| formula | formation enthalpy [kJ/mol], measured |
|---|---|
| NaIO4 (298.15 K) | -429 |
| MnTe (hexagonal, 298 K) | -109 |